Values from experiment

In the laboratory, Cu0.9940Pd0.0060 (273 K) shows a resistivity of 2.1 μΩ cm. In the laboratory, Cu0.977Al0.023 (1 wt% Al, 300 K) shows a resistivity of 4.65 μΩ cm. In the laboratory, Pt0.899Ni0.062Cr0.035Y0.004 (solid-solution alloy, composition converted from wt%) shows a resistivity of 29 μΩ cm. According to lab measurements, Pd (annealed) has a resistivity of 10 μΩ cm. According to lab measurements, Cu35Ti65 (amorphous, metallic glass) has a resistivity of 182 μΩ cm. According to lab measurements, U (α, value at 300 K minus value at 4 K, 300 K) has a resistivity of 31 μΩ cm. In the laboratory, Ag (ideal (phonon) part, residual subtracted, 220 K) shows a resistivity of 1.16 μΩ cm. In the laboratory, Ag (conductivity, 293 K) shows a resistivity of 1.6 μΩ cm.